## LaFePO (approximate value)
Experimental results
superconducting temperature: 4 K